formula, source, piezoelectric coefficient d15 [pC/N]
LiGaO2, measured, -6.9
"Pb(Mg0.24Nb0.48Ti0.28)O3 (perovskite, 3m, [111]-poled, single-domain, 298 K)", measured, 2382
"Na0.5K0.5NbO3 (ceramic, poled, low signal, 298 K)", measured, 306
"Na0.5K0.5NbO3 (ceramic, poled, 298 K)", measured, 306
BaTiO3, measured, 270
"Pb(In0.5Nb0.5)0.24(Mg0.3333Nb0.6667)0.49Ti0.27O3 (perovskite, 3m, single-domain, [111]-poled, 298 K)", measured, 2015
Ag3SbS3 (pyrargyrite), measured, 31.6